Values from experiment

| compound | refractive index, measured |
|---|---|
| KFe2OH(PO4)2(H2O)2 (at 589 nm, middle principal value) | 1.72 |
| Ca3(AsO4)2(H2O)10 (P-1, at 589 nm, rauenthalite, middle principal value) | 1.552 |
| H2O (at 623.4 nm, ice, relative to vacuum, along c, 270 K) | 1.3093 |
| Y2O3 (film, at 400 nm, polycrystalline film) | 1.913 |
| Na2CO3(H2O)10 (at 589 nm) | 1.405 |
| Ag (film, at 190 nm, evaporated) | 1.02 |
| Hg(ClO4)2(H2O)6 (at 589 nm, middle principal value) | 1.511 |
| NaCl (at 1064 nm) | 1.54 |
| TiO2 (I41/amd, at 598 nm, anatase, along c, 298 K) | 2.488 |
| Fe2O3 (R-3c, at 656 nm, hematite, relative to air, along c) | 2.797 |
| H2O (ice, white light) | 1.309 |
| MgFe6Si8O22(OH)2 (at 589 nm, grunerite, least principal value) | 1.686 |